Laboratory data

## Sn (white tin, tetragonal, 288 K)
Experimental results
elastic constant C33: 95.52 GPa

## C (graphite, highly oriented pyrolytic graphite, 298 K)
Experimental results
elastic constant C33: 36.5 GPa

## Hf (P63/mmc, hcp, contains 4.1 mass% Zr, 73 K)
Experimental results
elastic constant C33: 203.5 GPa

## Be (hexagonal, 298 K)
Experimental results
elastic constant C33: 349 GPa

## KH2PO4 (tetragonal)
Experimental results
elastic constant C33: 57 GPa

## In (tetragonal, adiabatic, 300 K)
Experimental results
elastic constant C33: 45.15 GPa

## ZnS (hexagonal (6mm))
Experimental results
elastic constant C33: 127.6 GPa

## HgIn2Te4 (I-42m, defect stannite)
Experimental results
elastic constant C33: 44.7 GPa